## NbC0.739
Measured results
unit cell: a = 4.442 Å